Values from experiment

Researchers measured U (Cmcm, α, 298 K) and found that its density is 18.97 g/cm³.
When KFe3(SO4)2(OH)6 (jarosite) is measured, the density is 3 g/cm³.
Researchers measured BaNa2Al4Si4O16 (banalsite, 298 K) and found that its density is 3.092 g/cm³.
When Mg7Si8O22(OH)2 (Pnma, anthophyllite, calculated from X-ray cell) is measured, the density is 2.95 g/cm³.
Researchers measured MoS2 (P63/mmc, molybdenite, 299 K) and found that its density is 4.9982 g/cm³.
Researchers measured NH4I and found that its density is 2.44 g/cm³.
Researchers measured La (P63/mmc, α, dhcp, 293 K) and found that its density is 6.163 g/cm³.
When TiO2 (tetragonal, theoretical density) is measured, the density is 4.25 g/cm³.
Researchers measured KAlSi3O8 (orthoclase, moonstone variety) and found that its density is 2.57 g/cm³.
When Pt is measured, the density is 21.54 g/cm³.
Researchers measured Zn(AsO3OH)(H2O) (P-1, koritnigite, measured specific gravity) and found that its density is 3.54 g/cm³.
When Ag2Te (cubic, form II, 523 K) is measured, the density is 7.986 g/cm³.
Researchers measured Rb4Mo18Se20 (R-3, X-ray density from lattice parameters) and found that its density is 6.07 g/cm³.
When Cr3S4 (brezinaite) is measured, the density is 4.12 g/cm³.
Researchers measured H6TeO6 (cubic) and found that its density is 3.17 g/cm³.
Researchers measured Os2B3 (hexagonal, theoretical density) and found that its density is 14.48 g/cm³.
Researchers measured Ni3(AsO4)2(H2O)8 (annabergite, specific gravity) and found that its density is 3.07 g/cm³.
When GaTlSiS4 (orthorhombic) is measured, the density is 4.24 g/cm³.
When MoAl12 is measured, the density is 3.28 g/cm³.
Researchers measured Pt (99.9% purity) and found that its density is 21.45 g/cm³.
Researchers measured CuO (specific gravity, 293 K) and found that its density is 6.4 g/cm³.
When Rh (fcc, 293 K) is measured, the density is 12.44 g/cm³.
When MgAl2(PO4)2(OH)2 (lazulite) is measured, the density is 3.05 g/cm³.
When SrTb2Se4 (Pnma, CaFe2O4 type) is measured, the density is 6.14 g/cm³.
When In2Te3 (sphalerite) is measured, the density is 5.8 g/cm³.
Researchers measured Co(NH3)6Cl3 and found that its density is 1.7016 g/cm³.
When BaSO4 (Pnma, barite, calculated from X-ray cell) is measured, the density is 4.467 g/cm³.
Researchers measured Mo (bcc, theoretical (fully dense), 298 K) and found that its density is 10.2 g/cm³.
When UO2 (Fm-3m, CaF2 type) is measured, the density is 10.9 g/cm³.
Researchers measured Na (P63/mmc, hcp (A3), 5 K) and found that its density is 1.009 g/cm³.
Researchers measured AlPO4(H2O)2 (variscite) and found that its density is 2.5 g/cm³.
Researchers measured Fe0.102Ni0.898 and found that its density is 8.772 g/cm³.